Measured properties

Measurements on PbTe (at 632.8 nm) yield a refractive index of 6.352.
By experiment, one obtains for MgSO4(H2O)5 (P-1, at 589 nm, pentahydrite, greatest principal value) a refractive index of 1.518.
Measurements on NaCa2Al5Si13O36(H2O)14 (at 589 nm, stilbite) yield a refractive index of 1.5.
By experiment, one obtains for MgF2 (film, at 550 nm, evaporated layer) a refractive index of 1.38.
By experiment, one obtains for Tl2Mn(SO4)2(H2O)6 (at 486.1 nm, greatest principal value) a refractive index of 1.6186.
By experiment, one obtains for KH2AsO4 (at 546 nm, along c) a refractive index of 1.52.
Measurements on Al2O3 (at 694.3 nm, ruby, doped with 0.05 wt% Cr3+, in the basal plane) yield a refractive index of 1.763.
Measurements on ZnS (at 400 nm, α, in the basal plane, 298 K) yield a refractive index of 2.56.
Measurements on Na2BeSi2O6 (at 589 nm, chkalovite, single listed index) yield a refractive index of 1.549.
By experiment, one obtains for (ZrO2)0.8(Y2O3)0.2 (at 633 nm, cubic) a refractive index of 2.121.
Measurements on Y3Al5O12 (Ia-3d, at 1064 nm, garnet) yield a refractive index of 1.81.
Measurements on ZnS (polycrystal, at 2000 nm, Irtran 2, hot-pressed) yield a refractive index of 2.26.
By experiment, one obtains for Ag (at 376 nm, bulk sample) a refractive index of 0.09.
By experiment, one obtains for Gd2SiO5 (scintillator) a refractive index of 1.85.
By experiment, one obtains for CuCN (at 589 nm, orthorhombic, least principal value) a refractive index of 1.73.
By experiment, one obtains for (NH4)2SiF6 (at 486.1 nm, cryptohalite, cubic) a refractive index of 1.3723.